Experimental results

[experimental] ZnO (P63mc, film, 2.6e+19 carriers per cm³, wurtzite, n-type, Al-doped, on SrTiO3, deposited at 400 C, carrier density at 300 K, 300 K): Seebeck coefficient = -90 μV/K
[experimental] Ag (older Pb reference scale, 1100 K): Seebeck coefficient = 9.1 μV/K
[experimental] YbB66 (Fm-3c, 1.2e+16 carriers per cm³, YB66 type, p-type, 300 K): Seebeck coefficient = 170 μV/K
[experimental] MnB: Seebeck coefficient = 6.7 μV/K
[experimental] Bi2Se3 (2.6e+18 carriers per cm³, n-type, zero magnetic field, approximate, printed as magnitude, 27.5 K): Seebeck coefficient = -52 μV/K
[experimental] Pt (1073 K): Seebeck coefficient = -19 μV/K
[experimental] Ni0.9Rh0.1: Seebeck coefficient = 3.1 μV/K
[experimental] Cr (absolute, converted from Cr-constantan thermocouple data, 293 K): Seebeck coefficient = 16 μV/K
[experimental] Sm (older Pb reference scale, 300 K): Seebeck coefficient = 1.5 μV/K
[experimental] Zn0.98Al0.02O (ceramic, 9.2e+19 carriers per cm³, wurtzite, nominal composition, c-axis textured ceramic, in the basal plane): Seebeck coefficient = -96 μV/K
[experimental] La (orientation average, 273 K): Seebeck coefficient = 1.3 μV/K
[experimental] Mg (300 K): Seebeck coefficient = -1.5 μV/K
[experimental] Co2MnAl (300 K): Seebeck coefficient = -4 μV/K
[experimental] Fe0.99Pt0.01Si2 (4.8e+20 carriers per cm³, β, n-type, carrier density measured at 300 K, 754 K): Seebeck coefficient = -369 μV/K
[experimental] TiC (1473 K): Seebeck coefficient = -20 μV/K
[experimental] Ge0.3Si0.7 (1.8e+20 carriers per cm³, p-type, B-doped, 1173 K): Seebeck coefficient = 275 μV/K
[experimental] Al (273 K): Seebeck coefficient = -1.7 μV/K
[experimental] MnTe (P63/mmc, polycrystal, 5e+19 carriers per cm³, B8, p-type, 200 K): Seebeck coefficient = 50 μV/K
[experimental] PrB6: Seebeck coefficient = -0.6 μV/K
[experimental] PbSe (4e+19 carriers per cm³, p-type, approximate carrier density, 298 K): Seebeck coefficient = 60 μV/K
[experimental] IrP2 (6.9e+18 carriers per cm³, 300 K): Seebeck coefficient = 250 μV/K
[experimental] Fe2B: Seebeck coefficient = -28 μV/K
[experimental] Bi (in the basal plane, 273 K): Seebeck coefficient = -55 μV/K
[experimental] Mg2Si0.3Sn0.7 (polycrystal, 1.7e+20 carriers per cm³, n-type, Sb-doped, Mg excess, 298 K): Seebeck coefficient = -158 μV/K
[experimental] Cu2Te1.025 (p-type, hole concentration 6.5-8.0e20 per cm3, 298 K): Seebeck coefficient = 40 μV/K
[experimental] Cd3(As0.5P0.5)2 (2e+18 carriers per cm³, n-type, zero magnetic field, 90 K): Seebeck coefficient = -24 μV/K
[experimental] TiS2 (3.4e+20 carriers per cm³, n-type, nonstoichiometric with interstitial Ti, in the basal plane, 298 K): Seebeck coefficient = -171 μV/K
[experimental] Pb0.98K0.02Te0.70Se0.25S0.05 (4.3e+19 carriers per cm³, p-type, 298 K): Seebeck coefficient = 51 μV/K
[experimental] CdSb (polycrystal, 2e+19 carriers per cm³, p-type, 1% Ag doped, carrier density at 90 K, 298 K): Seebeck coefficient = 235 μV/K
[experimental] Sm0.1Co4Sb12 (1.3e+20 carriers per cm³, filled skutterudite, nominal filling, 2.6% void occupancy found): Seebeck coefficient = -152 μV/K
[experimental] Ga0.5In0.5Sb (polycrystal, 5.6e+17 carriers per cm³, Te-doped, 300 K): Seebeck coefficient = -133 μV/K
[experimental] GdB6: Seebeck coefficient = 0.1 μV/K